Experimental results

compound	refractive index (experimental)
BeAlSiO4(OH) (at 589 nm, euclase, single value listed)	1.65
In2O3 (film, at 550 nm)	2
LiYF4 (at 578 nm, undoped, in the basal plane)	1.455
NaNO3 (at 589 nm, along c)	1.334
CaCO3 (R-3c, at 589 nm, calcite, natural, early and late ore-stage, along c)	1.4861
BaAl2Si3O10(H2O)4 (at 589 nm, edingtonite, single listed value)	1.549
Si (at 5000 nm)	3.4
Nd2(SO4)3(H2O)5 (at 589 nm, middle principal value)	1.6
NaMg2CrSi3O10 (P-1, at 589 nm, krinovite, least principal value)	1.702
Be3Al2Si6O18 (P6/mcc, at 589 nm, beryl (emerald), Cr-doped, hydrothermal synthetic (Guilin), contains channel water and Cl, in the basal plane)	1.577
BaTiO3 (visible light, zero-field index)	2.4
YAlO3 (Nd-doped, along a)	1.925
SiO2 (at 198413 nm, quartz, along c, 298 K)	2.159
CaSiO3 (at 589 nm, β-wollastonite, greatest principal value)	1.631
Ba2NaNb5O15 (at 1064 nm, orthorhombic, tungsten bronze type, along c)	2.17
HfO2 (film, at 250 nm, substrate 250 C)	2.15
LiYF4 (I41/a, at 1060 nm, scheelite, Nd-doped, in the basal plane)	1.4481
(NH4)2Mn(BeF4)2(H2O)6 (at 589 nm, least principal value)	1.382
Pb2(CO3)Cl2 (at 589 nm, phosgenite, greatest principal value)	2.145
Na2SiO3 (at 589 nm, middle principal value, 298 K)	1.52
SrCuSi4O10 (at 589 nm, wesselsite, along c)	1.59
Na4B10O17(H2O)7 (P-1, at 589 nm, ezcurrite, least principal value)	1.468
Li2SO4(H2O) (at 1530 nm, least principal value, 298 K)	1.4485
LiNbO3 (at 633 nm)	2.29